Table 2. Band gap of some solids
Material	E_g (eV)
CoBi	0
Bi₃O₄Cl	2.8